Experimental results

In the laboratory, AlN (approximate) shows a static permittivity of 9.

According to lab measurements, BaZr0.35Ti0.65O3 (film, perovskite, zero field, polycrystalline film on Pt/Ti/SiO2/Si) has a static permittivity of 419.

According to lab measurements, LiNbO3 (clamped, 36° Y-cut, along 36° rotated Y) has a static permittivity of 39.

According to lab measurements, Pb(Zr0.53Ti0.47)O3 (film, effective thin-film value, clamped, through thickness) has a static permittivity of 940.

According to lab measurements, (NH4)2SO4 (at 100 kHz, along b, 123 K) has a static permittivity of 8.

According to lab measurements, Sr0.5Ba0.5Nb2O6 (approximate value) has a static permittivity of 500.

According to lab measurements, Al6Si2O13 (ceramic, mullite, at 1 MHz, package material) has a static permittivity of 6.8.

According to lab measurements, S (along c) has a static permittivity of 4.773.

According to lab measurements, HfO2 (film, ALD film) has a static permittivity of 19.3.

In the laboratory, ZnSe (F-43m, zincblende, 300 K) shows a static permittivity of 9.2.

In the laboratory, Pb(Zr0.53Ti0.47)O3 (film, clamped, eps33, single-crystal film on MgO) shows a static permittivity of 200.

According to lab measurements, Sr2Nb2O7 (ceramic, at 1 kHz, hot pressed, grain-oriented, perpendicular to forging direction, 293 K) has a static permittivity of 52.

In the laboratory, LiIO3 (α, neither constant stress nor constant strain, along c, 273 K) shows a static permittivity of 6.53.

According to lab measurements, Pb(Mg0.3333Nb0.6667)0.7Ti0.3O3 (ceramic, after DC poling) has a static permittivity of 3045.

In the laboratory, KCl (at 1 MHz, 302.5 K) shows a static permittivity of 4.64.

In the laboratory, Ca2B6O11(H2O)5 (colemanite, component eps11, at 1 kHz, 293 K) shows a static permittivity of 20.

In the laboratory, Al2O3 (ceramic, 99.9% pure, sintered, at 10 GHz, 773 K) shows a static permittivity of 10.3.

According to lab measurements, TeO2 (P41212, paratellurite, neither constant stress nor constant strain, along c) has a static permittivity of 24.9.

According to lab measurements, BaTiO3 (film, evaporated ferroelectric film) has a static permittivity of 820.

According to lab measurements, BaTiO3 (approximate, small-signal, along c, 298 K) has a static permittivity of 160.

In the laboratory, PbSnO3 (ceramic, at 1 MHz, 293 K) shows a static permittivity of 12.

In the laboratory, MgF2 (neither constant stress nor constant strain, in the basal plane) shows a static permittivity of 5.85.

In the laboratory, Pb0.92La0.08Zr0.65Ti0.35O3 (ceramic) shows a static permittivity of 3400.

In the laboratory, AgBr (long-wave electrical value) shows a static permittivity of 12.1.

In the laboratory, Li2SO4(H2O) (monoclinic, component 33, along Cartesian Z axis) shows a static permittivity of 6.5.

According to lab measurements, Ba0.917Ca0.083TiO3 (ceramic, poled, free; 95 wt% BaTiO3, 5 wt% CaTiO3, in the basal plane, 298 K) has a static permittivity of 1300.

According to lab measurements, Si3N4 (amorphous, film, CVD deposited) has a static permittivity of 7.2.

According to lab measurements, LiI (Fm-3m, NaCl type) has a static permittivity of 16.85.

According to lab measurements, PbTiO3 (perovskite, 298 K) has a static permittivity of 200.

In the laboratory, LiTaO3 (trigonal, 3m) shows a static permittivity of 43.

In the laboratory, Ba3ZnTa2O9 (ceramic, perovskite, at 12 GHz, sintered 1350 C 120 h, density 7.73 g/cm3) shows a static permittivity of 29.5.

In the laboratory, CuInSe2 (low frequency) shows a static permittivity of 13.6.